{"formula": "TbCoSi2 (Cmcm, CeNiSi2 type, for Tb, 4.2 K)", "source": "lab-measured", "ordered moment [μB]": 8.62}